Measured properties

In the laboratory, Na3Al2Li3F12 (Ia-3d, garnet) shows a unit cell of a = 12.16 Å.
In the laboratory, MnSb (P63/mmc, NiAs type, 298 K) shows a unit cell of a = 4.14 Å, c = 5.789 Å.
According to lab measurements, Ta (cubic) has a unit cell of a = 3.3 Å.
In the laboratory, TaBr4 (orthorhombic) shows a unit cell of b = 12.38 Å.
In the laboratory, Al10Co4 (decagonal quasicrystal, rounded period along tenfold axis, along c) shows a unit cell of c = 8 Å.
According to lab measurements, Sr27Mo5N28 (cubic) has a unit cell of a = 5.25 Å.
According to lab measurements, CeNi3 (P63/mmc) has a unit cell of a = 4.99 Å, c = 16.57 Å.
According to lab measurements, Na2ZnSn2S6 (orthorhombic) has a unit cell of b = 23.58 Å.
According to lab measurements, Nb2O5 (T (orthorhombic), 298 K) has a unit cell of b = 29.175 Å.
According to lab measurements, ScAsO4(H2O)2 (orthorhombic, ScPO4·2H2O type) has a unit cell of a = 5.64 Å, b = 10.47 Å, c = 9.36 Å.
In the laboratory, Nb2C (γ, hcp) shows a unit cell of c = 4.972 Å.
In the laboratory, Th2Al shows a unit cell of a = 7.62 Å, c = 5.86 Å.
In the laboratory, Tb9.333(SiO4)6O2 (P63/m) shows a unit cell of a = 9.401 Å, c = 6.825 Å.
In the laboratory, Mn2TiO4 (Fd-3m, β, cubic spinel) shows a unit cell of a = 8.679 Å.
According to lab measurements, Tm2(SO4)3(H2O)8 (monoclinic) has a unit cell of a = 13.428 Å, b = 6.67 Å, c = 18.124 Å.
In the laboratory, SnBi3.94Te2.87Se3.96 (polycrystal, orthorhombic) shows a unit cell of a = 11.57 Å, b = 27.54 Å, c = 7.62 Å.
In the laboratory, InSb (298 K) shows a unit cell of a = 6.479 Å.
According to lab measurements, Cr5Ni3Si2 (octagonal quasicrystal, period along the eightfold axis) has a unit cell of c = 6.3 Å.
According to lab measurements, FeCO3 (R-3c, siderite) has a unit cell of a = 4.688 Å, c = 15.375 Å.
According to lab measurements, DyCr3S6 (orthorhombic) has a unit cell of b = 10.95 Å.
In the laboratory, Pb3O2Br2 shows a unit cell of a = 9.81 Å, b = 12.25 Å, c = 5.88 Å.
In the laboratory, Sc4Ti3O12 (R-3) shows a unit cell of a = 9.094 Å.
According to lab measurements, Ca8Si12O32(H2O)9 (gyrolite) has a unit cell of a = 9.72 Å.
In the laboratory, TlHgAsS3 (christite, synthetic) shows a unit cell of a = 6.113 Å, b = 16.188 Å, c = 6.111 Å.